Values from experiment

As measured, CaF2 (Fm-3m, fluorite) is found to have a bulk modulus of 87 GPa. As measured, FeS2 is found to have a bulk modulus of 133.5 GPa. As measured, BN (tetrahedral) is found to have a bulk modulus of 369 GPa. As measured, Sb2Te3 (rhombohedral) is found to have a bulk modulus of 44.8 GPa. As measured, Ho (298 K) is found to have a bulk modulus of 39.7 GPa. MnF2 (P42/mnm, rutile, isothermal, Hill average of single-crystal constants, 300 K) was studied experimentally, and its bulk modulus equals 88.47 GPa. Ba6Ge25 (298 K) was studied experimentally, and its bulk modulus equals 44 GPa. Be3Al2Si6O18 (beryl, adiabatic, 298 K) was studied experimentally, and its bulk modulus equals 176 GPa. As measured, MgO (isothermal, 1800 K) is found to have a bulk modulus of 116.6 GPa. As measured, Li is found to have a bulk modulus of 11.8 GPa. As measured, MgAl2O4 (Fd-3m, spinel, isothermal) is found to have a bulk modulus of 195 GPa. Si (Fd-3m, diamond) was studied experimentally, and its bulk modulus equals 98.8 GPa. HgI2 (tetragonal, isothermal, Hill average from single-crystal constants, 293 K) was studied experimentally, and its bulk modulus equals 14.83 GPa. Al2O3 (R-3c, ceramic, α (corundum), 99.5% alumina, 3.87 g/cm3) was studied experimentally, and its bulk modulus equals 228 GPa. As measured, Al2O3 (R-3c, ceramic, corundum, 99.5% purity) is found to have a bulk modulus of 228 GPa. CsCl (298 K) was studied experimentally, and its bulk modulus equals 16.9 GPa. Mo (bcc) was studied experimentally, and its bulk modulus equals 265 GPa. (Mg0.2Fe0.8)3Al2Si3O12 (almandite-pyrope, garnet, isothermal, natural sample, pressure derivative fixed at 5.45, 298 K) was studied experimentally, and its bulk modulus equals 173 GPa. KCl (adiabatic, 673 K) was studied experimentally, and its bulk modulus equals 15 GPa. As measured, Ag0.9760Zn0.0240 (298 K) is found to have a bulk modulus of 101.4 GPa. As measured, Re (hcp) is found to have a bulk modulus of 334 GPa. As measured, SnTe (Fm-3m, rock-salt) is found to have a bulk modulus of 42 GPa. Al2O3 (polycrystal, trigonal, 293 K) was studied experimentally, and its bulk modulus equals 251 GPa. Au (Fm-3m, fcc, 293 K) was studied experimentally, and its bulk modulus equals 173.2 GPa.